Q: What pressure derivative of the bulk modulus has been measured for SiO2 (P3121, α-quartz)?
A: 6.2.

Task: give the experimental result for AlH3.
Answer: pressure derivative of the bulk modulus 3.1